composition	standard entropy (measured) [J/(mol K)]
La (P63/mmc, α, 298 K)	56.902
Co (hcp, 298 K)	30
Ca2V2O7 (298 K)	220.5
SbBr3 (298 K)	207.1
MnO2 (P42/mnm, pyrolusite, 298 K)	53
Mn3O4 (hausmannite, 298 K)	153.97
Fe3KH8(PO4)6(H2O)6 (298 K)	929.6